Reported measurements

compound	thermal conductivity (experimental) [W/(cm K)]
BeO (ceramic, 99.9% purity)	2.8
LaS (Fm-3m, ceramic, NaCl type, pressed and sintered, 199 K)	0.254
SiC (F-43m, cubic (β), along parallel to (111), 2273 K)	0.138
Mo (2000 K)	0.88
GaP (275 K)	1.11
Nb (2000 K)	0.921
C (graphite, pyrolytic, perpendicular to layer planes, along c, 273.2 K)	0.0636
Al2O3 (R-3c, sapphire)	0.439
SiO2 (quartz, along c, 83 K)	0.5
Hf (polycrystal, crystal bar containing 2% Zr, 573 K)	0.21
U (Cmcm, α, 473 K)	0.297
Ag0.949Pd0.051 (polycrystal, annealed)	2.2